Laboratory data

Task: give the experimental result for Sr2AlNbO6 (ceramic, at 8.3 GHz, sintered in oxygen).
Answer: static permittivity 19

Task: give the experimental result for Li2SO4(H2O) (tensor component 22, along x2 axis, 298 K).
Answer: static permittivity 10.3

Q: What static permittivity has been measured for Y3Fe5O12 (Ia-3d, garnet)?
A: 15.7.

Task: give the experimental result for Ta2O5 (film, wet-chemically formed film).
Answer: static permittivity 25